Values from experiment

CdTe (acceptor complex, tentative assignment, for Cd vacancy-2Al complex) by measurement -> defect level above the valence band 52.1 meV
Si (acceptor ionization energy, B and P compensated Si co-doped with Ga, for Ga) by measurement -> defect level above the valence band 74 meV
GaN (acceptor, for Be) by measurement -> defect level above the valence band 113 meV
GaAs (acceptor, Ge on As site, approximate value, for Ge) by measurement -> defect level above the valence band 40 meV
Ge (acceptor, for Be) by measurement -> defect level above the valence band 24.81 meV
SiC (4H, acceptor, deeper of two levels, for Al) by measurement -> defect level above the valence band 369 meV
ZnSe (acceptor, cation site, for Li) by measurement -> defect level above the valence band 114 meV
Al0.3Ga0.7As (acceptor, for Ge) by measurement -> defect level above the valence band 80 meV